Values from experiment

SiO2 | experimental | heat of fusion 9.58 kJ/mol
Yb | experimental | heat of fusion 7.54 kJ/mol
NbF5 | experimental | heat of fusion 12.1 kJ/mol
Na2TiO3 (I) | experimental | heat of fusion 70.29 kJ/mol
In2Te3 (cubic) | experimental | heat of fusion 81.6 kJ/mol
Pb | experimental | heat of fusion 4.74 kJ/mol
OsOF5 (I) | experimental | heat of fusion 6.778 kJ/mol
TeCl2 | experimental | heat of fusion 14.7 kJ/mol